Experimental results

| formula | bond length [Å], experimental |
|---|---|
| FeSb (P63/mmc, NiAs type, for Fe-Sb) | 2.67 |
| K2PtCl4 (P4/mmm, K2PtCl4 type, for K-Cl, 120 K) | 3.218 |
| LiCl (for Li-Cl) | 2.57 |
| SnF4 (bridging F, for Sn-F) | 2.02 |
| Fe2.91Si0.09O4 (Fd-3m, spinel, tetrahedral site, mixed Fe/Si average, for Fe-O) | 1.878 |
| AgI (same value given for zincblende and wurtzite forms, for Ag-I) | 2.8 |
| FeAs2 (Pnnm, marcasite/loellingite type, for As-As, 298 K) | 2.492 |
| BaRuO3 (4H, between face-sharing octahedra, for Ru-Ru) | 2.55 |
| PtGa2 (Fm-3m, fluorite, for Pt-Ga) | 2.56 |
| UFeGa5 (shortest U-U distance, for U-U) | 4.258 |
| LiZn2Mo3O8 (Mo1-O3 bond, for Mo-O) | 2.138 |
| ReOCl4(H2O) (terminal oxygen, not water, for Re-O) | 1.63 |
| Ag2S (acanthite, trigonal Ag site, shortest, for Ag-S) | 2.49 |
| Cr2O3 (R-3c, eskolaite, shorter of two octahedral distances, for Cr-O) | 1.965 |
| VOSO4(H2O)5 (P21/c, monoclinic, short axial V=O bond, for V-O) | 1.591 |
| Zn5(OH)8(NO3)2(H2O)2 (C2/m, tetrahedral Zn(3)-OH, one bond, for Zn-O) | 1.963 |